Values from experiment

AgI (at 1318 nm, along c) | experimental | refractive index 2.115
TiO2 (I41/amd, at 532 nm, anatase, bulk, along c, 298 K) | experimental | refractive index 2.4